Laboratory data

Q: What monoclinic angle β has been measured for CaCuGe2O6 (distorted pyroxene)?
A: 105.73 °.

Task: give the experimental result for Cu3(MoO4)2(OH)2 (lindgrenite).
Answer: monoclinic angle β 98.5 °

Task: give the experimental result for YbO(OH) (monoclinic).
Answer: monoclinic angle β 109.4 °

Q: What monoclinic angle β has been measured for CuFe2(PO4)2(OH)2 (hentschelite)?
A: 117.68 °.

Q: What monoclinic angle β has been measured for Ca3Co4O9?
A: 98.4 °.

Task: give the experimental result for NaMnSi2O6 (namansilite (pyroxene), synthetic).
Answer: monoclinic angle β 105.12 °

Q: What monoclinic angle β has been measured for Na4Cu3(B2P4O15(OH)2)(HPO4)2 (monoclinic)?
A: 102.69 °.

Task: give the experimental result for PbAs2S4 (skleroklas, true monoclinic supercell).
Answer: monoclinic angle β 90 °

Task: give the experimental result for Cu2O(SO4) (dolerophanite, monoclinic).
Answer: monoclinic angle β 108.4 °

Task: give the experimental result for TmIr3B2 (ErIr3B2 type).
Answer: monoclinic angle β 91.3 °

Task: give the experimental result for Se (α-monoclinic).
Answer: monoclinic angle β 90.81 °

Task: give the experimental result for CaFeSi2O6 (pyroxene, synthetic).
Answer: monoclinic angle β 104.8 °

Task: give the experimental result for Pb5Bi12Se23 (monoclinic).
Answer: monoclinic angle β 106.35 °

Task: give the experimental result for CsNd(SO4)2(H2O)4.
Answer: monoclinic angle β 94.49 °

Q: What monoclinic angle β has been measured for Sr21Ga3N17 (monoclinic)?
A: 94.7 °.

Q: What monoclinic angle β has been measured for Na2Fe3(PO4)3 (alluaudite type)?
A: 114.19 °.